{"formula": "Mg (P63/mmc, calculated from unit cell)", "source": "measured", "density [g/cm³]": 1.74}